composition	thermal conductivity (experimental) [W/(m K)]
Na2HPO4(H2O)12 (solid phase)	0.5
Ni (fcc, 99.94% purity, 373 K)	82.8
MgO (polycrystal, spectroscopically pure, 311 K)	38
Al2O3 (sapphire, 298 K)	45.98
CaO (ceramic, corrected to zero porosity, 873 K)	8.292
Sn (along c, 300 K)	52
Mg (373 K)	153.8
Fe (highest-purity specimen, 1200 K)	28
BaF2 (cubic, 370 K)	10.5
Ca2Mg5Si8O22(OH)2 (tremolite, natural, 298 K)	4.9
GaP (F-43m, sphalerite, 300 K)	75.2
SiO2 (quartz)	7.8
LiSrAlF6 (P-31c, colquiriite, undoped, along a)	1.8
In (solid at its melting point)	76
Bi (polycrystal, 173 K)	12.1
CaO (0% porosity, 1273 K)	7.95